Values from experiment

LiTaO3 (at 633 nm, effective rc, unclamped) by measurement -> Pockels coefficient 22 pm/V
Ca3(VO4)2 (R3c, II, trigonal, r33) by measurement -> Pockels coefficient 1 pm/V
CdTe (at 10600 nm, r41, clamped) by measurement -> Pockels coefficient 5.3 pm/V
Gd2(MoO4)3 (orthorhombic, r13, unclamped) by measurement -> Pockels coefficient 2.15 pm/V
Sr0.61Ba0.39Nb2O6 (r33) by measurement -> Pockels coefficient 235 pm/V
LiNbO3 (effective rc = r33-(n1/n3)^3 r13, unclamped) by measurement -> Pockels coefficient 19 pm/V
BaTiO3 (r51) by measurement -> Pockels coefficient 1300 pm/V
ZnSe (at 546 nm, stilleite, r41) by measurement -> Pockels coefficient 2 pm/V
Ba0.8Na0.4Nb2O6 (at 633 nm, orthorhombic (mm2), r33, clamped) by measurement -> Pockels coefficient 29.5 pm/V
Ba0.25Sr0.75Nb2O6 (effective r_c = r33 - (no/ne)^3 r13) by measurement -> Pockels coefficient 1400 pm/V
SiC (F-43m, film, 3C, component not stated; extracted from 3C SiC-on-insulator device) by measurement -> Pockels coefficient 2.6 pm/V
CdS (at 3390 nm, r33) by measurement -> Pockels coefficient 2.9 pm/V
CdS (at 1150 nm, hexagonal 6mm, r33, unclamped) by measurement -> Pockels coefficient 3.2 pm/V
CdGeP2 (I-42d, at 3390 nm, chalcopyrite, r41, 300 K) by measurement -> Pockels coefficient 3 pm/V
GaAs (at 3390 nm, cubic (-43m), r41) by measurement -> Pockels coefficient 1.24 pm/V
LiTaO3 (at 632.8 nm, r22, clamped) by measurement -> Pockels coefficient 1.07 pm/V
CdTe (F-43m, zincblende, r41) by measurement -> Pockels coefficient 5 pm/V
LiNbO3 (at 632.8 nm, r22, unclamped, at 1 kHz, Li/(Li+Nb) = 49.36%) by measurement -> Pockels coefficient 6.5 pm/V
Rb2Mn2(SO4)3 (P213, langbeinite type, r41, 453-642 nm) by measurement -> Pockels coefficient 1.9 pm/V
KH2AsO4 (at 656 nm, r41, unclamped) by measurement -> Pockels coefficient 12.5 pm/V
ZnS (P63mc, at 633 nm, wurtzite, r33, clamped) by measurement -> Pockels coefficient 1.85 pm/V
LiTaO3 (r22, unclamped) by measurement -> Pockels coefficient 1 pm/V
GaAs by measurement -> Pockels coefficient 1.5 pm/V
LiTaO3 (trigonal (3m), r33, high frequency (clamped)) by measurement -> Pockels coefficient 35.8 pm/V